Reported measurements

- Ag0.9760Zn0.0240 (298 K): elastic constant C44 (experimental) 45.8 GPa
- BP (293 K): elastic constant C44 (experimental) 160 GPa
- V (bcc, 298 K): elastic constant C44 (experimental) 42.6 GPa
- V (adiabatic, 300 K): elastic constant C44 (experimental) 43.76 GPa
- Na (Im-3m, bcc, adiabatic, 210 K): elastic constant C44 (experimental) 4.9 GPa
- Ni3Al (γ'): elastic constant C44 (experimental) 120 GPa
- KF (200 K): elastic constant C44 (experimental) 12.73 GPa
- H2O (ice, 200 K): elastic constant C44 (experimental) 3 GPa